Experimental results

Experiment gives LiCl (extrinsic, low-temperature range) an activation energy of ionic conduction of 0.41 eV.
Experiments find that Ce0.8Gd0.2O1.9 (Fm-3m, ceramic, fluorite, bulk (grain) conductivity, 98.5% dense, Gd-doped ceria, for O, 573 to 973 K) has an activation energy of ionic conduction of 0.97 eV.
Experiment gives Sr2Nd1.1Nb0.9O6 (protonic conduction, oxygen-deficient (delta not given), for H) an activation energy of ionic conduction of 1.04 eV.
Experiment gives CuI (α, for Cu) an activation energy of ionic conduction of 0.15 eV.
Experiments find that NaAl11O17 (β-alumina, 2D conduction, for Na) has an activation energy of ionic conduction of 0.16 eV.
Experiments find that Li10SiP2S12 (for Li) has an activation energy of ionic conduction of 0.196 eV.
Experiment gives AgAsS2 (amorphous, bulk glass, dark, for Ag) an activation energy of ionic conduction of 0.6 eV.
Experiment gives H3OUO2PO4(H2O)3 (ceramic, proton conduction, below 273 K, approximate, for H) an activation energy of ionic conduction of 0.65 eV.
Experiments find that KBr (intrinsic, for Br) has an activation energy of ionic conduction of 2.13 eV.
Experiments find that KCl (intrinsic, anion vacancies, for Cl) has an activation energy of ionic conduction of 2.36 eV.
Experiment gives KAl3Si3O10(OH)2 (muscovite, extrinsic (mainly impurity ions)) an activation energy of ionic conduction of 0.75 eV.
Experiments find that Na2Zr2SiP2O12 (R-3c, NASICON, rhombohedral, for Na, 295 K) has an activation energy of ionic conduction of 0.37 eV.